Reported measurements

| composition | piezoelectric coefficient d31 [pC/N], experimental |
|---|---|
| LiNbO3 (adiabatic, about 10 kHz, 293 K) | -0.86 |